B4C (ceramic, 1273 K) by measurement -> Vickers hardness 20 GPa
Ta (arc-melted ingot, as cast, 1073 K) by measurement -> Vickers hardness 0.36 GPa
Ti2AlC (polycrystal, 10 N load, undoped end member, 298 K) by measurement -> Vickers hardness 3.5 GPa
Ti50Cu25Ni25 (amorphous) by measurement -> Vickers hardness 6.2 GPa
Mg3Si4O10(OH)2 (talc) by measurement -> Vickers hardness 0.03 GPa
BN (cubic, on a {111}-type face) by measurement -> Vickers hardness 70 GPa